| formula | optical gap [eV], measured |
|---|---|
| Bi2MoO6 (Aurivillius) | 2.7 |
| CdGeP2 (I-42d, chalcopyrite, optical measurement) | 1.8 |
| Bi2Te3 (film, 2.7e+19 carriers per cm³, n-type, not corrected for Burstein-Moss shift, FTIR transmission, 298 K) | 0.18 |
| RhSe3 (298 K) | 0.7 |
| ZnO (film, Al-doped, spin-coated, 1 layer, annealed, optical absorbance edge) | 3.31 |
| CuSbS2 (film, chalcostibite, direct, polycrystalline film, optical transmittance) | 1.53 |
| SnO2 (7.9e+20 carriers per cm³, direct, degenerate n-type, widened by Burstein-Moss shift) | 4.62 |
| TmTe (Fm-3m, optical) | 0.32 |